formula & method & heat of fusion [kJ/mol] \\
\hline
Sn & experiment & 7.2 \\
BiF3 & experiment & 22 \\
Ru (P63/mmc, hcp) & experiment & 39 \\
Ar (solid) & experiment & 1.2 \\
Zn & experiment & 7.7 \\
NH3 (solid) & experiment & 5.8 \\
Hf (bcc) & experiment & 27 \\
Zr & experiment & 19 \\
TlNO3 & experiment & 10 \\
Ir & experiment & 41 \\
CaSO4 & experiment & 28 \\
Ar (cubic) & experiment & 1.2 \\
MnF2 & experiment & 25 \\
SO2 & experiment & 7.4 \\
Mg & experiment & 9 \\
KI & experiment & 24 \\
Fe3O4 & experiment & 138 \\
V2O5 & experiment & 65 \\
S (monoclinic) & experiment & 1.7 \\
MgF2 (sellaite) & experiment & 58 \\
Ca (bcc) & experiment & 8.8 \\
K2SO4 & experiment & 38 \\
Ag & experiment & 12 \\
ZrCl4 & experiment & 38 \\